Experimental results

In the laboratory, FeF3 (Fd-3m, pyrochlore) shows a Néel temperature of 20 K. In the laboratory, CaCrO3 (Pnma, orthorhombic perovskite, approximate) shows a Néel temperature of 90 K. In the laboratory, Ca0.85Sr0.15MnO3 shows a Néel temperature of 139 K. In the laboratory, NdMg3 (upper of two antiferromagnetic transitions, second at 2.8 K) shows a Néel temperature of 6.8 K. In the laboratory, Li2FeSiO4 (Pmn21) shows a Néel temperature of 25 K. According to lab measurements, BaTbO3 has a Néel temperature of 36 K. According to lab measurements, Nd0.5Sr0.5MnO3 (CE-type, coincides with charge ordering, from ferromagnetic state) has a Néel temperature of 158 K. In the laboratory, Dy (P63/mmc, hcp, from critical-exponent fit of hyperfine field) shows a Néel temperature of 180.35 K. In the laboratory, CuCl2(H2O)2 (weighted mean of several measurement methods) shows a Néel temperature of 4.3 K. According to lab measurements, NdRu2Si2 (onset of sine-modulated order; ferromagnetic below 10 K) has a Néel temperature of 26 K. In the laboratory, FeCl2 shows a Néel temperature of 23.55 K. According to lab measurements, NdRh2Zn20 (Fd-3m, powder, CeCr2Al20 type, power-law fit with fixed exponent 0.36) has a Néel temperature of 1.14 K. In the laboratory, MnCl2(H2O)4 shows a Néel temperature of 1.66 K. In the laboratory, GdVO3 (distorted perovskite, V sublattice, onset of weak ferromagnetism) shows a Néel temperature of 118 K. In the laboratory, FePSe3 (rhombohedral) shows a Néel temperature of 123 K. According to lab measurements, FeCl2 (R-3m) has a Néel temperature of 23 K. In the laboratory, FeO (rhombohedral) shows a Néel temperature of 198 K. According to lab measurements, Mn3GaN (Pm-3m, cubic) has a Néel temperature of 298 K. According to lab measurements, KCoF3 has a Néel temperature of 119.25 K. In the laboratory, Cs2CuCl2.6Br1.4 (tetragonal, in 0.01 T field parallel to c) shows a Néel temperature of 10.47 K. According to lab measurements, Fe0.849Mn0.151Cl2 has a Néel temperature of 17.9 K. In the laboratory, La1.725Sr0.275NiO4 (spin ordering of charge-stripe phase, oxygen excess about 0.02) shows a Néel temperature of 140 K. In the laboratory, SeMnO3 (Pnma, orthorhombic perovskite) shows a Néel temperature of 51 K. In the laboratory, PuPt3 shows a Néel temperature of 40 K.